Laboratory data

- LaPO4 (monazite): linear thermal expansion coefficient (experimental) 10.5 10⁻⁶/K
- TiC (293 to 1773 K): linear thermal expansion coefficient (experimental) 8.94 10⁻⁶/K
- Al2O3: linear thermal expansion coefficient (experimental) 8.5 10⁻⁶/K
- BaTiO3 (tetragonal, along c): linear thermal expansion coefficient (experimental) -9.07 10⁻⁶/K
- W (193 K): linear thermal expansion coefficient (experimental) 4.04 10⁻⁶/K
- HfO2 (film): linear thermal expansion coefficient (experimental) 3.6 10⁻⁶/K
- AlN (P63mc, wurtzite, 298 K): linear thermal expansion coefficient (experimental) 2.56 10⁻⁶/K
- Cd (hexagonal, in the basal plane, 293 to 373 K): linear thermal expansion coefficient (experimental) 21.4 10⁻⁶/K
- RbBr (Fm-3m, rock-salt, 10.578 K): linear thermal expansion coefficient (experimental) 0.1349 10⁻⁶/K
- Al2O3 (mean value): linear thermal expansion coefficient (experimental) 8.8 10⁻⁶/K
- HfC (cubic face-centered, 293 to 2073 K): linear thermal expansion coefficient (experimental) 6.06 10⁻⁶/K
- CuBiSe2 (below polymorphic transition at 260 C): linear thermal expansion coefficient (experimental) 20.8 10⁻⁶/K
- Ge (293 K): linear thermal expansion coefficient (experimental) 6.09 10⁻⁶/K
- Nd2Zr2O7 (1273 K): linear thermal expansion coefficient (experimental) 9.6 10⁻⁶/K
- Ni0.92Sn0.08 (well-annealed, provisional value, 293 K): linear thermal expansion coefficient (experimental) 14.2 10⁻⁶/K
- Al (polycrystal, microwave sintered and hot extruded): linear thermal expansion coefficient (experimental) 23.65 10⁻⁶/K
- NaBrO3 (313 K): linear thermal expansion coefficient (experimental) 39.7 10⁻⁶/K
- AlPO4 (F-43m, high cristobalite, cubic, above transition at 202 C): linear thermal expansion coefficient (experimental) 1.93 10⁻⁶/K
- SiC (ceramic, fully dense): linear thermal expansion coefficient (experimental) 5 10⁻⁶/K
- Ti (polycrystal, commercially pure, ASTM grade 3, 293 to 368 K): linear thermal expansion coefficient (experimental) 8.6 10⁻⁶/K
- CoMn2O4 (spinel, mean value): linear thermal expansion coefficient (experimental) 7 10⁻⁶/K
- MgCr2O4 (spinel): linear thermal expansion coefficient (experimental) 7.9 10⁻⁶/K
- Si3N4 (ceramic, hot-pressed, rough typical value): linear thermal expansion coefficient (experimental) 3.2 10⁻⁶/K
- MoSi2 (ceramic, tetragonal, approximate): linear thermal expansion coefficient (experimental) 8.1 10⁻⁶/K